| formula | formation enthalpy [kJ/mol], measured |
|---|---|
| Sn (grey, 298 K) | -2.1 |